Measured properties

Researchers measured HfSiO4 (film) and found that its static permittivity is 12.